formula, source, superconducting temperature [K]
"Bi2Sr2CaCu2O8 (film, Bi-2212, zero resistance)", measured, 83
"TlBa2Ca2Cu3O9 (Tl-1223, optimally doped)", measured, 133
"Fe0.98Cr0.02Se (P4/nmm, PbO structure)", measured, 12
"K3C60 (Fm-3m, fcc)", measured, 19
"Zn1.1Mo6.6S8 (R-3, Chevrel)", measured, 3.6
"La (Fm-3m, β)", measured, 6.3
"Bi2Sr1.2La0.8CuO6 (underdoped, p about 0.11)", measured, 11
"B0.17C0.83 (amorphous, film, Q-carbon, approximate, 17% B, nanosecond laser melted and quenched)", measured, 36
"Hg (solid, one of two values listed)", measured, 4.15
PbZr3 (A15), measured, 0.76
"YBa2Cu3O7 (untwinned, nominal oxygen deficiency zero)", measured, 93
La1.75Sr0.25CuO4, measured, 13
Ca0.82La0.18Fe2As1.88P0.12, measured, 45
LaNiSi, measured, 1.23
"V (film, DC triode sputtered on fused quartz)", measured, 5.3
Ru, measured, 0.5